Values from experiment

[measured] Zn0.20Cu1.80Se (orthorhombic, ingot annealed at 100 C for 350 h): unit cell = a = 4.12 Å, b = 7.04 Å, c = 20.39 Å
[measured] Cu2HgGeS4 (high-temperature orthorhombic): unit cell = b = 6.55 Å
[measured] MnTe (P63/mmc, NiAs type): unit cell = c = 6.7 Å
[measured] KYbO2 (R-3m, α-NaFeO2 type): unit cell = a = 3.39 Å, c = 18.4 Å
[measured] CsClO4 (F-43m, cubic, high-temperature phase, above 220 C): unit cell = a = 7.97 Å
[measured] Mn2.2Ti0.8O4 (Fd-3m, cubic spinel, quenched from 1100-1200 C): unit cell = a = 8.63 Å
[measured] Co0.1Fe0.9Cr2S4 (Fd-3m, spinel, 298 K): unit cell = a = 9.97 Å
[measured] SrS (Fm-3m, rock-salt (B1)): unit cell = a = 6.02 Å